Experiment gives NaAlSi3O8 (low albite, mean, one tetrahedral Si site, for Si-O) a bond length of 1.615 Å.
Experiments find that MnO2 (P42/mnm, rutile, metal-metal distance along c axis, undistorted rutile, for Mn-Mn, along c) has a bond length of 2.86 Å.
Experiment gives S (P21/c, β-S8 (monoclinic), mean, molecules on disordered sites, for S-S, 218 K) a bond length of 2.042 Å.
Experiment gives Ca2Mg5Si8O22(OH)2 (tremolite, mean of six, M1 site, for Mg-O) a bond length of 2.074 Å.
Experiment gives NaCrSi2O6 (C2/c, ureyite, C-centered clinopyroxene, mean of 8, M2 site, for Na-O) a bond length of 2.491 Å.
Experiment gives CsI2Br (within I2Br- ion, for I-I) a bond length of 2.777 Å.
Experiment gives Y1.12Bi1.88Fe5O12 (Ia-3d, garnet, dodecahedral mixed site average, longer of two distances, for (Y,Bi)-O) a bond length of 2.493 Å.
Experiments find that Cs2Sn2O3 (shortest bond at three-coordinate Sn(II), for Sn-O) has a bond length of 2.02 Å.